Laboratory data

- CdAgF4 (I4/mcm, KBrF4 type): unit cell (experimental) a = 5.423 Å, c = 10.8 Å
- Dy(OH)3 (P63/m, hexagonal): unit cell (experimental) a = 6.25 Å
- Ni2P (P-62m, Fe2P type, annealed at 850 C): unit cell (experimental) c = 3.386 Å
- VN (Fm-3m, NaCl type, stoichiometric composition): unit cell (experimental) a = 4.134 Å
- Pb9Sb22S42 (zinkenite): unit cell (experimental) a = 44.11 Å
- C60I3.6 (simple hexagonal): unit cell (experimental) a = 9.962 Å, c = 9.984 Å
- EuBa2Cu3O6.98 (orthorhombic, 10 K): unit cell (experimental) a = 3.836 Å, b = 3.897 Å, c = 11.682 Å
- Sr2FeGe2OS6 (tetragonal): unit cell (experimental) a = 9.418 Å, c = 6.147 Å
- CuZn (β', cP2): unit cell (experimental) a = 2.96 Å
- Mg23Th6 (β, fcc): unit cell (experimental) a = 14.3 Å
- LaNi5 (P6/mmm, CaCu5 type): unit cell (experimental) a = 5.015 Å, c = 3.987 Å
- La0.5Ca0.5Mn0.99Fe0.01O3 (powder, orthorhombic Pnma): unit cell (experimental) a = 5.411 Å, b = 7.668 Å, c = 5.408 Å
- ZrV2H4.8 (Fd-3m, MgCu2 type): unit cell (experimental) a = 7.956 Å
- KH2PO4 (I-42d, tetragonal): unit cell (experimental) a = 7.43 Å, c = 6.97 Å
- NiF2 (P42/mnm, rutile): unit cell (experimental) a = 4.651 Å, c = 3.084 Å
- Ca (Im-3m, β, bcc, high-temperature phase, above 716 K): unit cell (experimental) a = 4.48 Å
- Ca4NaAl3Si5O19: unit cell (experimental) a = 12.46 Å, c = 15.6 Å
- GdBi2GaSb2O11: unit cell (experimental) a = 9.46 Å
- Fe2C (ε, hexagonal): unit cell (experimental) a = 2.754 Å, c = 4.349 Å
- Mg2VO4 (Fd-3m, spinel): unit cell (experimental) a = 8.386 Å
- Ti0.108Co0.892 (αCo (fcc)): unit cell (experimental) a = 3.582 Å
- Ce2(SO4)3(H2O)8 (orthorhombic): unit cell (experimental) a = 9.926 Å, b = 9.513 Å, c = 17.329 Å
- K0.5Nd0.5TiO3 (perovskite, pseudocubic cell): unit cell (experimental) a = 3.874 Å
- CdGeP2 (I-42d, chalcopyrite, 298 K): unit cell (experimental) a = 5.741 Å, c = 10.775 Å